In the laboratory, P (α-white) shows a heat of fusion of 0.63 kJ/mol. According to lab measurements, TlBr has a heat of fusion of 17 kJ/mol. In the laboratory, Re2O7 shows a heat of fusion of 62 kJ/mol. According to lab measurements, Re2O7 has a heat of fusion of 66 kJ/mol.